composition & method & unit cell \\
\hline
(Y0.96Tb0.04)2O3 (film, cubic, approximate, [111]-oriented film on quartz) & experiment & a = 10.66 Å \\
RbAlSi3O8 (feldspar) & experiment & a = 8.84 Å, b = 13.03 Å, c = 7.18 Å \\
Xe (Fm-3m, fcc, 88 K) & experiment & a = 6.24 Å \\
LaMn0.9Li0.1O3 (ceramic, rhombohedral, nominal composition, hexagonal axes, wet chemistry, 1200 C) & experiment & a = 5.52 Å, c = 13.31 Å \\
Cu2CdGeS4 (wurtz-stannite, 300 K) & experiment & a = 7.69 Å, b = 6.55 Å, c = 6.3 Å \\
Na2ReF6 (orthorhombic) & experiment & a = 5.81 Å, b = 4.49 Å, c = 10.1 Å \\
Ga2(SeO4)3 (R-3, powder, rhombohedral) & experiment & a = 8.36 Å \\
Cd0.9TaS2 (metal-intercalated, pure phase) & experiment & a = 3.31 Å, c = 17.44 Å \\
TlErSe2 (monoclinic) & experiment & a = 7.22 Å, b = 16.28 Å, c = 4.21 Å \\
K2Sn(OH)6 (J1_2 type) & experiment & a = 6.53 Å, c = 12.78 Å \\
MnO2 (P42/mnm, pyrolusite) & experiment & a = 4.42 Å \\
CaCO3 (R-3c, powder, calcite, 299 K) & experiment & a = 4.99 Å, c = 17.06 Å \\
Tb2O3 (monoclinic) & experiment & a = 14.03 Å, b = 3.54 Å, c = 8.72 Å \\
Al2O3 & experiment & a = 4.76 Å, c = 13 Å \\
Nb2O5 (H, independent of temperature, 273 to 1273 K) & experiment & b = 3.82 Å \\
RuO2 (P42/mnm, C4 (rutile) type) & experiment & a = 4.52 Å, c = 3.12 Å \\
CrBr3 (R-3, BiI3 type) & experiment & a = 6.26 Å \\
Ca9PbO(PO4)6 (P63/m, H5_7 type) & experiment & a = 9.45 Å, c = 6.89 Å \\
Sr7Ga2Sb6 (cubic, 120 K) & experiment & a = 9.91 Å \\
AlO(OH) (diaspore) & experiment & a = 4.4 Å, b = 9.38 Å, c = 2.83 Å \\
ZrS3 (ZrSe3 type) & experiment & a = 5.12 Å, b = 3.62 Å, c = 8.98 Å \\
Mn0.253Pd0.747 (long-period antiphase-domain superstructure) & experiment & a = 3.87 Å, c = 15.48 Å \\
CaTiO3 (perovskite, pseudocubic doubled cell, natural mineral (Zermatt)) & experiment & a = 7.59 Å \\
Nb0.487Rh0.513 (tetragonal) & experiment & a = 4.02 Å, c = 3.81 Å \\